composition, source, activation energy of diffusion [kJ/mol]
TiO2 (for Ti), experimental, 257
"Co (for Co, 1050 to 1300 K)", experimental, 274
"Al0.420Ni0.580 (polycrystal, for Ni, 1273 to 1623 K)", experimental, 216.5
"Ni75.9Al24.1 (Pm-3m, L1_2, for Ti)", experimental, 425
"V (bcc, for V, 1823 to 2147 K)", experimental, 372.4
"Mo0.16U0.84 (γ, chemical interdiffusion, for Mo)", experimental, 191.3
"Ag (for Au, 923 to 1233 K)", experimental, 192
"Ag0.502Mg0.498 (polycrystal, for Ag, 773 to 973 K)", experimental, 170
"Fe (for Ni, 973 to 1173 K)", experimental, 259.2
"Co0.3Ni0.7 (intrinsic diffusion in concentration gradient, for Ni, 1263 to 1423 K)", experimental, 268
Si (for B), experimental, 347
"Sb (trigonal, for Sb, in the basal plane, 773 to 903 K)", experimental, 149.9
"Fe0.96Zn0.04 (α, chemical diffusion, paramagnetic region, for Zn, 1072 to 1169 K)", experimental, 247.5
"Mo (for H, 500 to 1100 K)", experimental, 22.3
Ni0.9Cr0.1 (for Cr), experimental, 278
"Pd (Fm-3m, fcc, for Pd)", experimental, 274
"NaAlSiO4 (nepheline, 4He, natural mineral, excess 4He present, for He)", experimental, 128
"Ni (for W, 1346 to 1668 K)", experimental, 308.1
Al (for Mg), experimental, 131
"V (for N, 545 K)", experimental, 142.7
"Pr7O12 (for O, 1003 to 1073 K)", experimental, 76.242
"Ti (beta, first of two exponential terms, for Co, 1183 to 1923 K)", experimental, 128
"Zr (polycrystal, α, for Be, 933 to 1120 K)", experimental, 133.6
"Cr0.378Ni0.622 (polycrystal, for Cr, 1223 to 1633 K)", experimental, 245.3